Laboratory data

formula & method & thermal conductivity [W/(m K)] \\
\hline
Cu26Cr2Ge6S32 (P-43n, colusite, total, p-type, 700 K) & experiment & 1.6 \\
Cu10.5Ni1.5Sb4S13 (I-43m, tetrahedrite, total, p-type, 665 K) & experiment & 0.8 \\
NbB2 (ceramic, 300 K) & experiment & 24 \\
ZrSiO4 (I41/amd, ceramic, zircon, 0% porosity, 473 K) & experiment & 5.65 \\